The forbidden gap is 4.1 eV for K₃Ta₃Si₂O₁₃ and 3.7 eV for InOOH.